Reported measurements

| compound | Vickers hardness [GPa], experimental |
|---|---|
| CsBr (Pm-3m, CsCl structure, 298 K) | 0.18 |
| Al2O3 (ceramic, 99.9% pure sintered body) | 21 |
| C (Fd-3m, diamond, natural type Ia) | 92 |
| Nb4AlC3 (polycrystal, dense bulk) | 3.7 |
| Al2O3 (ceramic, 99.997% pure, medium grain (5-20 µm)) | 17.1 |
| MgAl2O4 (298 K) | 14.5 |
| Ti3SiC2 (polycrystal) | 4.2 |
| Al8Mg5 (Fd-3m, 600 K) | 1.6 |
| SiC (ceramic, 2.5 kg load) | 32.5 |
| GaAs | 6.9 |
| Si3N4 (ceramic, α and β mixture, HIP with sintering aids, 1 kg load, 15 s, 293 K) | 24 |
| Lu2O3 (ceramic) | 12.5 |